Measured properties

composition	breakdown field (measured) [kV/cm]
Ca0.8Na0.0955Bi0.0955Ba0.009Ti0.991Al0.0045Ta0.0045O3 (ceramic, relaxor ferroelectric solid solution)	700
Bi0.5Na0.5Ti0.95Mn0.05O3 (film, perovskite, sol-gel film on LaNiO3/Si, some pores)	1380
Ba0.3Sr0.7TiO3 (ceramic, approximate value)	90
Na0.31Bi0.45Sr0.21Ti0.92Mg0.0533Nb0.0267O3 (ceramic, 0.15 mm thick)	470
Pb0.99Nb0.02(Zr0.55Sn0.40Ti0.05)0.98O3 (film)	1990
Al6Si2O13 (ceramic, mullite, substrate ceramic)	130
(Pb0.91La0.09)(Zr0.65Ti0.35)O3 (film, 1 um sol-gel relaxor film on platinised Si)	2180
Si (resistivity 10^3 ohm cm)	300
Al2O3 (ceramic, 298 K)	100